Tb | measured | Curie temperature -53 °C
Mn2Sn (approximate) | measured | Curie temperature -10 °C
BaMn2Fe16O27 | measured | Curie temperature 415 °C
Ni0.9949Cr0.0051 (polycrystal) | measured | Curie temperature 333 °C
Fe7S8 (pyrrhotite, monoclinic) | measured | Curie temperature 315 °C
SrFe12O19 (magnetoplumbite) | measured | Curie temperature 453 °C
Co0.487Fe0.513 (50% Co by weight) | measured | Curie temperature 980 °C
CoZn | measured | Curie temperature 125 °C